Experiment gives AgCl (mobility activation enthalpy, Ag2S-doped, for Ag) an interstitial migration energy of 3.46 kcal/mol.